formula, source, saturation magnetisation [T]
"Y0.9Gd1.5Yb0.6Fe4.5Al0.5O12 (Ia-3d, film, garnet, 298 K)", experimental, 0.019
CrO2, experimental, 0.59
"Fe (film, α-Fe, sputtered nanocrystalline film, 39 nm grains, 298 K)", experimental, 2.1
"Ni0.33Zn0.67Fe2O4 (ceramic, fine-grained, 0.12 micron, density 5.22 g/cm3)", experimental, 0.32
GdFeO3 (orthorhombically distorted perovskite), experimental, 0.0094
"Ba2Zn2Fe28O46 (X-type, 298 K)", experimental, 0.58
"Fe72Si18C10 (amorphous, film)", experimental, 1.6
NiFe2O4, experimental, 0.34
Gd2Fe14B (tetragonal), experimental, 0.86
"Ni (polycrystal, saturation induction Bs)", experimental, 0.61
"MgFe2O4 (Fd-3m, ceramic, spinel, quenched from 1570 K, extrapolated to 0 K, 0 K)", experimental, 0.38
Li0.5Fe2.5O4 (0 K), experimental, 0.42
Ni (0 K), experimental, 0.64
"Fe (pure, annealed)", experimental, 2.1
Fe (0 K), experimental, 2.2